Reported measurements

composition & method & refractive index \\
\hline
ZnO (film, at 580 nm) & experiment & 2.1 \\
K2MnV4O12 (P21/c, at 589 nm, ronneburgite, least principal value) & experiment & 1.925 \\
Ca2Al2.58Fe0.42Si3O12(OH) (at 589 nm, epidote, greatest principal value) & experiment & 1.7344 \\
CaI2 (at 589 nm, along c) & experiment & 1.652 \\
H2O (at 589 nm, hexagonal ice, along c, 270 K) & experiment & 1.3104 \\
NaNO3 (at 589 nm, along c) & experiment & 1.34 \\
Mg3Ce2(NO3)12(H2O)24 (at 589 nm, least principal value) & experiment & 1.5176 \\
Al0.15Ga0.35In0.5P (at 615 nm) & experiment & 3.45 \\
KMg3AlSi3O10F2 (at 589 nm, monoclinic fluorphlogopite, middle principal value) & experiment & 1.545 \\
NaAlSi3O8 (at 589 nm, albite, natural, 98 mol% albite, middle principal value) & experiment & 1.533 \\
NH4I (at 486 nm, cubic) & experiment & 1.7269 \\
CuAl(SO4)2Cl(H2O)14 (at 589 nm, aubertite, greatest principal value) & experiment & 1.495 \\
LiTaO3 (at 850 nm, in the basal plane, 293 K) & experiment & 2.1484 \\
GaAs (film, at 700 nm, evaporated layer) & experiment & 3.5 \\
SiO2 (at 589 nm, melanophlogite, natural crystal, after heating to break down organic matter) & experiment & 1.425 \\
KOCN (I4/mcm, at 589 nm, tetragonal, in the basal plane) & experiment & 1.575 \\